When LaMnO3 (Pnma, perovskite, Mn-O2, shorter, for Mn-O) is measured, the bond length is 1.9 Å. Researchers measured Cs2Pt(CN)4(FHF)0.39 (Pt-Pt spacing along stacked-anion chain, for Pt-Pt) and found that its bond length is 2.8 Å. Researchers measured TiO2 (P42/mnm, rutile, four shorter bonds of octahedron, for Ti-O) and found that its bond length is 1.9 Å. When V2O5 (orthorhombic, short vanadyl bond, for V-O) is measured, the bond length is 1.6 Å. Researchers measured WS3 (amorphous, within chains, approximate, for W-S) and found that its bond length is 2.4 Å. Researchers measured (NH4)2PO3F(H2O) (for P-F) and found that its bond length is 1.6 Å. Researchers measured GaSb (tetrahedrally coordinated structure, for Ga-Sb) and found that its bond length is 2.6 Å. Researchers measured YNi2Ge2 (I4/mmm, CeAl2Ga2 type, for Ge-Ge) and found that its bond length is 2.5 Å.